Measurements on ZrO2 (monoclinic, listed as specific gravity) yield a density of 5.7 g/cm³.
By experiment, one obtains for HCl(H2O)2 (solid) a density of 1.46 g/cm³.
Measurements on Cd (P63/mmc, hcp) yield a density of 8.637 g/cm³.
Measurements on Np (β, 586 K) yield a density of 19.36 g/cm³.
Measurements on SiB6 (orthorhombic) yield a density of 2.47 g/cm³.
Measurements on Na0.71Ca0.29Al1.29Si2.71O8 (plagioclase, twinned natural crystal, treated as monoclinic) yield a density of 2.64 g/cm³.
By experiment, one obtains for H2O (P63/mmc, ice Ih, 153.15 K) a density of 0.9304 g/cm³.
By experiment, one obtains for LiH (Fm-3m, rock-salt) a density of 0.8 g/cm³.
Measurements on Li2TiO3 (ceramic, β, biphasic sample, nominal 50 mol% Li2TiO3 in Li4SiO4) yield a density of 3.412 g/cm³.
By experiment, one obtains for NbB2 a density of 7 g/cm³.
By experiment, one obtains for La1.98NiO4 (Fmmm, powder, from literature cell parameters, 298 K) a density of 6.97 g/cm³.
By experiment, one obtains for ThGe2 (orthorhombic) a density of 8.64 g/cm³.
By experiment, one obtains for Cs2LiLaI6 (elpasolite, approximate value, Ce-doped) a density of 4.3 g/cm³.
By experiment, one obtains for Be3Al2Si6O18 (P6/mcc, beryl, from X-ray cell volume) a density of 2.645 g/cm³.
By experiment, one obtains for UO2F2 (R-3m, calculated from X-ray cell) a density of 6.37 g/cm³.
Measurements on CoSO4(H2O)7 (monoclinic, 298 K) yield a density of 1.95 g/cm³.
By experiment, one obtains for NiAs2 (rammelsbergite, 299 K) a density of 7.088 g/cm³.
By experiment, one obtains for SiO2 (amorphous, vitreous silica cooled from melt) a density of 2.2 g/cm³.
Measurements on Ge0.1Na0.9Sb0.9Te1.9 (cubic, calculated from lattice parameters; quenched, metastable) yield a density of 5.3 g/cm³.
By experiment, one obtains for SiC (hexagonal, whisker) a density of 3.2 g/cm³.
By experiment, one obtains for YH2 (Fm-3m, fluorite) a density of 4.29 g/cm³.
By experiment, one obtains for GeO2 (P42/mnm, rutile) a density of 6.277 g/cm³.
By experiment, one obtains for UO2 (uraninite, cubic) a density of 10.969 g/cm³.
By experiment, one obtains for KHSO4 (orthorhombic, 298 K) a density of 2.32 g/cm³.